Values from experiment

compound & method & static permittivity \\
\hline
PbTiO3 (film, sputtered on sapphire at 580 C, 298 K) & experiment & 370 \\
Si (cubic, 300 K) & experiment & 11.9 \\
BaTiO3 (ceramic, oxalate-route powder, sintered at 1300 C, density 5.83 g/cm3, 293 K) & experiment & 3150 \\
CdTe (5.5e+13 carriers per cm³, 1 Hz to 100 kHz) & experiment & 11 \\